{"formula": "TiAu4 (I4/m, NiMo4 type)", "source": "lab-measured", "unit cell": "c = 4.002 Å"}
{"formula": "Ba(In0.5Os0.5)O3 (Fm-3m, (NH4)3FeF6 type ordered perovskite)", "source": "lab-measured", "unit cell": "a = 8.224 Å"}
{"formula": "AgInS2 (wurtzite-like orthorhombic, 6% Li-doped, 298 K)", "source": "lab-measured", "unit cell": "a = 6.954 Å, b = 8.264 Å, c = 6.683 Å"}
{"formula": "Li2FeSiO4 (powder, orthorhombic Pmn21)", "source": "lab-measured", "unit cell": "a = 6.266 Å, b = 5.33 Å"}